Values from experiment

C (graphite, clean surface before potassium adsorption) by measurement -> work function 4.7 eV
Lu2O3 (apparent (Richardson) work function) by measurement -> work function 2.3 eV
MnB2 (probably effective work function) by measurement -> work function 4.14 eV
Nb (Im-3m, bcc, thermal work function) by measurement -> work function 3.99 eV